Values from experiment

formula	magnetic order (measured)
Sm (very low temperature)	antiferromagnetic
Nd	antiferromagnetic
PrMnO3 (perovskite)	antiferromagnetic
Au0.8Fe0.2 (inhomogeneous ferromagnet)	ferromagnetic
NiS (P63/mmc, B8_1 (NiAs type), quenched from 700 K)	antiferromagnetic
CsCoF3 (6L)	ferrimagnetic
HoRu2Al10 (Cmcm, YbFe2Al10 type)	antiferromagnetic
Ce (along c axis)	antiferromagnetic